Gd3Ga5O12 (Ia-3d, garnet) | experimental | melting point 1720 °C
Cu7GeS5I (incongruent) | experimental | melting point 955 °C
Nb0.79Ga0.21 (Pm-3n, A15, incongruent, peritectic) | experimental | melting point 1860 °C
HgTe (cubic) | experimental | melting point 670 °C
LaBr3 | experimental | melting point 788 °C
Si (Fd-3m, diamond) | experimental | melting point 1420 °C
Bi | experimental | melting point 273 °C
Rb3ScBr6 (congruent) | experimental | melting point 732 °C
TeI4 (orthorhombic, in sealed tube, with some decomposition) | experimental | melting point 280 °C
Ba(PO3)2 | experimental | melting point 870 °C
YAl2 (congruent) | experimental | melting point 1460 °C
BeNi | experimental | melting point 1490 °C
Gd2(MoO4)3 (β) | experimental | melting point 1180 °C
Ca3ZrSi2O9 (incongruent, approximate composition) | experimental | melting point 1640 °C
TiB (orthorhombic) | experimental | melting point 2230 °C
Bi2Se3 (R-3m, trigonal) | experimental | melting point 710 °C
Cr2B (hexagonal) | experimental | melting point 1850 °C
SiO2 (approximate value) | experimental | melting point 1720 °C
EuGa (incongruent) | experimental | melting point 660 °C
CuSbSe2 | experimental | melting point 452 °C
CdGa3MnS7 (tetragonal) | experimental | melting point 1010 °C
SnTa2Cl12 | experimental | melting point 239 °C
Re | experimental | melting point 3100 °C
Cu6Sn5 (incongruent) | experimental | melting point 415 °C